| formula | refractive index, measured |
|---|---|
| LiNb0.08Ta0.92O3 (at 850 nm, along c, 293 K) | 2.1559 |
| CdSe (at 2000 nm, hexagonal, along c, 298 K) | 2.4873 |